Measured properties

Ba3Mg2Fe24O41 (Z-type hexaferrite) by measurement -> density 5.2 g/cm³